Laboratory data

| formula | bond length [Å], measured |
|---|---|
| YTc2Cl8(H2O)9 (P4212, for Tc-Tc) | 2.105 |
| LiMnF4 (short axial bond, for Mn-F) | 1.817 |
| Ca3Al2Si3O12 (Ia-3d, garnet, octahedral Y site, for Al-O) | 1.924 |
| BaF2 (Fm-3m, CaF2 structure, for Ba-F) | 2.672 |
| K0.5V2O5 (Cmcm, shortest V-O in distorted octahedron, V(2) site, for V-O) | 1.6 |
| ReI3 (shorter of two metal-metal distances in Re3I9 cluster, for Re-Re) | 2.44 |
| H2SO4 (S-O(H) to hydroxyl oxygen, for S-O) | 1.535 |
| Nb6Cl14 (Cmce, M(1)-M(2) metal-metal distance within flattened M6 octahedron, for Nb-Nb) | 2.89 |
| Cu2O (for Cu-O) | 1.849 |
| Ca (for Ca-Ca) | 3.9 |
| KCl (for K-Cl) | 3.15 |
| SrAg2Si2 (I4/mmm, ThCr2Si2 type, for Ag-Si) | 2.63 |